- Pr (hexagonal): heat capacity (lab-measured) 26.8 J/(mol K)
- Au (fcc): heat capacity (lab-measured) 26.06 J/(mol K)
- Co (at STP): heat capacity (lab-measured) 24.7 J/(mol K)
- Ag (298 K): heat capacity (lab-measured) 25.62 J/(mol K)
- Ni (mean over the temperature range, 291 to 373 K): heat capacity (lab-measured) 26.8 J/(mol K)
- SiO2 (quartz, 273 K): heat capacity (lab-measured) 43.8 J/(mol K)
- NbC0.83 (ordered, ordered carbon vacancies, 300 K): heat capacity (lab-measured) 34.49 J/(mol K)
- PuS: heat capacity (lab-measured) 53.97 J/(mol K)
- NaI (Fm-3m, rock salt, 295 K): heat capacity (lab-measured) 52.26 J/(mol K)
- BaCl2 (mean over range, 273 to 373 K): heat capacity (lab-measured) 79.2 J/(mol K)
- Ag (Fm-3m, fcc, 293 K): heat capacity (lab-measured) 25.23 J/(mol K)
- K2S2O8 (298 K): heat capacity (lab-measured) 213 J/(mol K)
- Fe3C (Pnma, cementite, 298 K): heat capacity (lab-measured) 111.03 J/(mol K)
- Zr (listed as c_v, 293 K): heat capacity (lab-measured) 24.8 J/(mol K)
- Y3Al5O12 (Ia-3d, garnet, doped with 1.4e20 cm-3 Nd3+, 300 K): heat capacity (lab-measured) 350 J/(mol K)
- Be (polycrystal, I-70 grade): heat capacity (lab-measured) 16.4 J/(mol K)
- AgNO3 (298 K): heat capacity (lab-measured) 93.1 J/(mol K)
- MoCl5 (α, 298.15 K): heat capacity (lab-measured) 155.6 J/(mol K)
- Ba: heat capacity (lab-measured) 27.5 J/(mol K)
- Mo2C (298.15 K): heat capacity (lab-measured) 60.18 J/(mol K)
- Re (P63/mmc, hcp): heat capacity (lab-measured) 24.2 J/(mol K)
- Cr3C2 (298.15 K): heat capacity (lab-measured) 99.33 J/(mol K)
- Pd: heat capacity (lab-measured) 26.18 J/(mol K)
- S (orthorhombic, 298 K): heat capacity (lab-measured) 22.75 J/(mol K)
- Sn (tetragonal, 298 K): heat capacity (lab-measured) 26.6 J/(mol K)
- Zn (hexagonal, 273 to 373 K): heat capacity (lab-measured) 25.7 J/(mol K)
- Ni (mean over 0-100 C, 273 to 373 K): heat capacity (lab-measured) 25.8 J/(mol K)
- ZrSiO4 (zircon, 293 to 323 K): heat capacity (lab-measured) 101 J/(mol K)
- Cu (mean over range, 273 to 373 K): heat capacity (lab-measured) 24.53 J/(mol K)
- ThO2 (ceramic, 298 K): heat capacity (lab-measured) 66 J/(mol K)
- WO3 (298.15 K): heat capacity (lab-measured) 73.139 J/(mol K)
- Cu (mean value from 0 C): heat capacity (lab-measured) 25 J/(mol K)